Laboratory data

composition, source, bond length [Å]
"Ca2SiO4 (Pnma, olivine, mean over the tetrahedron, for Si-O)", experimental, 1.646
"Pa (tetragonal, for Pa-Pa)", experimental, 3.25
"Yb5Co4Ge10 (P4/mbm, Sc5Co4Si10 type, Co-Ge3 sites, shortest Co-Ge, for Co-Ge, 296 K)", experimental, 2.3232
"NbI4 (α, bridging iodine, shorter distance, for Nb-I)", experimental, 2.74
"Gd9.33(SiO4)6O2 (apatite, mean over SiO4 tetrahedron, for Si-O)", experimental, 1.64
"Mg(OH)2 (P-3m1, brucite, for O-H)", experimental, 0.99
"K2NbOF5 (P4/nmm, single F atom (F1), for Nb-F)", experimental, 2.06
"Sn (β, for Sn-Sn)", experimental, 3.022